Q: What electron mobility has been measured for Ge (pure, lattice-scattering limited, 300 K)?
A: 3900 cm²/(V s).

Q: What electron mobility has been measured for SiC (R3m, 2.6e+17 carriers per cm³, 15R, n-type, 15R predominant, not pure polytype, Hall, 293 K)?
A: 520 cm²/(V s).

Task: give the experimental result for AlP (300 K).
Answer: electron mobility 50 cm²/(V s)

Task: give the experimental result for ZnO (melt-grown, n-type, peak value, Hall, 80 K).
Answer: electron mobility 480 cm²/(V s)

Task: give the experimental result for SiC (F-43m, 3C, maximum value, 300 K).
Answer: electron mobility 900 cm²/(V s)

Q: What electron mobility has been measured for Ga0.92Al0.08As (film, 2e+15 carriers per cm³, n-type, S-doped, deuterium plasma passivated, Hall, 77 K)?
A: 1680 cm²/(V s).

Q: What electron mobility has been measured for Si0.8Ge0.2 (amorphous, film, hydrogenated (a-Si1-xGex:H), glow discharge, drift, 300 K)?
A: 0.13 cm²/(V s).

Task: give the experimental result for In2O3 (Ia-3, bixbyite, maximum experimental value, melt-grown, Hall, 298 K).
Answer: electron mobility 200 cm²/(V s)

Task: give the experimental result for In2O3 (film, 2e+20 carriers per cm³, 3 at.% Mo-doped, spray pyrolysis, annealed 450 C 2 h, Hall).
Answer: electron mobility 22.38 cm²/(V s)

Task: give the experimental result for GaAs (n-type, nonuniform Sn-diffused surface layer, 1.2e13 cm-2 sheet carriers, ramped to 850 C, Hall).
Answer: electron mobility 2255 cm²/(V s)

Q: What electron mobility has been measured for GaAs (F-43m, 1e+17 carriers per cm³, zincblende, approximate, doping about 1e17 cm-3, 300 K)?
A: 4800 cm²/(V s).

Task: give the experimental result for FeSi2 (5e+18 carriers per cm³, β, n-type, grown from Zn solvent, undoped source, along [011], Hall, 300 K).
Answer: electron mobility 9 cm²/(V s)

Task: give the experimental result for ZnSe (F-43m, zincblende, high purity, 300 K).
Answer: electron mobility 600 cm²/(V s)

Q: What electron mobility has been measured for ZnO (film, 2e+16 carriers per cm³, undoped, n-type, Hall, 298 K)?
A: 300 cm²/(V s).

Task: give the experimental result for Ga2O3 (C2/m, film, β, Si-doped HVPE homoepitaxial layer, room-temperature carrier density 3.2e15 cm-3, Hall, 77 K).
Answer: electron mobility 5000 cm²/(V s)

Q: What electron mobility has been measured for Si (weak doping limit, 300 K)?
A: 1450 cm²/(V s).

Q: What electron mobility has been measured for GaAs (film, 1.9e+17 carriers per cm³, n-type, Si-doped epitaxial layer, 77 K)?
A: 4210 cm²/(V s).

Task: give the experimental result for Te.
Answer: electron mobility 1750 cm²/(V s)

Q: What electron mobility has been measured for InP (highest value obtained, drift, 300 K)?
A: 5900 cm²/(V s).

Task: give the experimental result for GaN (1.6e+18 carriers per cm³, n-type, Ge-doped, neutron-irradiated 75 h, Hall).
Answer: electron mobility 168 cm²/(V s)

Q: What electron mobility has been measured for ZnO (P63mc, wurtzite, low doping, upper value reached)?
A: 200 cm²/(V s).

Q: What electron mobility has been measured for Al0.21Ga0.79As (film, 1.4e+15 carriers per cm³, Si-doped, MBE-grown, Hall, 298 K)?
A: 1820 cm²/(V s).

Q: What electron mobility has been measured for GaP (highest experimental value, Hall, 300 K)?
A: 190 cm²/(V s).

Q: What electron mobility has been measured for InP (film, 2.8e+15 carriers per cm³, n-type, undoped epitaxial layer, GSMBE, Hall, 77 K)?
A: 40200 cm²/(V s).